| formula | Curie-Weiss temperature [K], experimental |
|---|---|
| CoCl2(H2O)6 (C2/m) | -20 |
| PrNi4B | 68 |
| TmN (Fm-3m, NaCl type) | -21 |
| CsNiF3 (P63/mmc, 2H, Curie-Weiss fit, 70-300 K) | 22 |
| EuO (lowest excess Eu of the sample series, fit above 200 K) | 76 |
| CrTiF5 | -78 |
| MnWO4 | -71.5 |
| CeCd3 (BiLi3 type) | -52 |